compound, source, diffusion prefactor D0 [cm²/s]
"Si (interstitial mechanism, for Fe)", measured, 0.006
"Mg2SiO4 (olivine, Fe-Mg interdiffusion, extrapolated to pure forsterite, for Fe, along c)", measured, 0.0108
"Fe (Im-3m, polycrystal, α, for Ni, 953 to 1073 K)", measured, 1.3
"Ni (polycrystal, for Cu, 1123 to 1323 K)", measured, 0.724
"Ni0.524Ga0.476 (polycrystal, for Ni, 1083 to 1384 K)", measured, 5.143
"Mg1.86Fe0.14SiO4 (olivine, for Ni, along c, 1422 to 1507 K)", measured, 1.1e-05
"Au (self-diffusion, 198Au tracer, for Au, 994 to 1239 K)", measured, 0.0204
"Zr (β, low-energy term of two-exponential fit, for Mo, 1173 to 1873 K)", measured, 0.0002
"Nb (polycrystal, for W, 2175 to 2443 K)", measured, 70000
"Si (low impurity concentration, for B, along [111])", measured, 25
"SiO2 (amorphous, deuterium gas diffusion, for D, 573 to 1273 K)", measured, 0.00051
"Mg (chemical diffusion, up to solubility limit, for Be, 773 to 873 K)", measured, 8.06